{"formula": "Y2O3 (ceramic, cubic, hot isostatically pressed)", "source": "experimental", "Vickers hardness [GPa]": 8.4}
{"formula": "HfN", "source": "experimental", "Vickers hardness [GPa]": 15}
{"formula": "SiC (ceramic, α and β mixture, post-HIP, Al aid, 1 kg load, 15 s, 293 K)", "source": "experimental", "Vickers hardness [GPa]": 31}
{"formula": "GaN (0.5 N load, 298 K)", "source": "experimental", "Vickers hardness [GPa]": 10.8}
{"formula": "Ir45Ta55 (amorphous)", "source": "experimental", "Vickers hardness [GPa]": 11}
{"formula": "(MgO)(Al2O3)1.21 (Fd-3m, ceramic, spinel, 0.53 at.% Li, 94 nm grains, about 95% dense)", "source": "experimental", "Vickers hardness [GPa]": 14.1}
{"formula": "ZrC (50 g load)", "source": "experimental", "Vickers hardness [GPa]": 27}
{"formula": "ZrC", "source": "experimental", "Vickers hardness [GPa]": 25.09}
{"formula": "SrMoO3 (cubic perovskite)", "source": "experimental", "Vickers hardness [GPa]": 5.5}
{"formula": "Cr2O3 (R-3c, corundum type, approximate)", "source": "experimental", "Vickers hardness [GPa]": 29}
{"formula": "Yb (Fm-3m, fcc)", "source": "experimental", "Vickers hardness [GPa]": 0.206}
{"formula": "ZrB2", "source": "experimental", "Vickers hardness [GPa]": 30}
{"formula": "GaAs (F-43m, sphalerite, 50 g load)", "source": "experimental", "Vickers hardness [GPa]": 7.5}
{"formula": "Al41.8Cu57.2B1 (approximant)", "source": "experimental", "Vickers hardness [GPa]": 7.1}
{"formula": "Ti3Al0.4Si0.6C2 (polycrystal)", "source": "experimental", "Vickers hardness [GPa]": 5.6}
{"formula": "Zr0.5Nb0.5C (cubic, 300 to 700 K)", "source": "experimental", "Vickers hardness [GPa]": 28}